NaCl (Fm-3m) was studied experimentally, and its Young's modulus equals 37 GPa.
As measured, Ce is found to have a Young's modulus of 31 GPa.
As measured, TiN (film, sputter ion plated on 304 stainless steel) is found to have a Young's modulus of 450 GPa.
Al2O3 (ceramic, 99% alumina) was studied experimentally, and its Young's modulus equals 380 GPa.
As measured, Mo (sample density 10.09 g/cm3) is found to have a Young's modulus of 294 GPa.
Ti was studied experimentally, and its Young's modulus equals 105.2 GPa.
ZnS was studied experimentally, and its Young's modulus equals 74 GPa.
Pb (approximate) was studied experimentally, and its Young's modulus equals 16 GPa.